Values from experiment

In (enthalpy of atomisation at 298.15 K, 298.15 K) by measurement -> cohesive energy 243.3 kJ/mol
Zn (enthalpy of sublimation) by measurement -> cohesive energy 131 kJ/mol
As (α, standard enthalpy of atomization, not 0 K) by measurement -> cohesive energy 302.5 kJ/mol
Ru (standard atomisation enthalpy) by measurement -> cohesive energy 640 kJ/mol